formula & method & unit cell \\
\hline
Na3Ca3AlAs4 (hexagonal) & experiment & a = 9.4 Å, c = 7.21 Å \\